[lab-measured] Ca2Al2SiO7 (gehlenite, 298 K): standard entropy = 204.35 J/(mol K)
[lab-measured] SrCl2 (α, 298 K): standard entropy = 114.85 J/(mol K)
[lab-measured] CoAs (298 K): standard entropy = 64.5 J/(mol K)
[lab-measured] Sr2Ta2O7 (298.15 K): standard entropy = 245.41 J/(mol K)